Experimental results

Experiment gives SiO2 (amorphous, film, thermally grown oxide) a linear thermal expansion coefficient of 0.5 10⁻⁶/K.
Experiments find that U (α, along c, 293 to 923 K) has a linear thermal expansion coefficient of 34.2 10⁻⁶/K.
Experiment gives C (monolayer, graphene, in the basal plane) a linear thermal expansion coefficient of -9 10⁻⁶/K.
Experiments find that Co (β, 298 to 773 K) has a linear thermal expansion coefficient of 13.25 10⁻⁶/K.